Experimental results

[experimental] Nd (P63/mmc, hP4-La type, to cF4-Cu type, 298 K): transition pressure = 5 GPa
[experimental] Mg2SiO4 (Fd-3m, spinel (ringwoodite), to MgO + MgSiO3 perovskite, 1873 K): transition pressure = 21 GPa
[experimental] Fe (Im-3m, bcc, to hcp, onset on compression, approximate, complete at about 20 GPa, 298 K): transition pressure = 16 GPa
[experimental] Mg0.25Fe0.75SiO3 (perovskite, to post-perovskite, onset of two-phase region, 2500 K): transition pressure = 100 GPa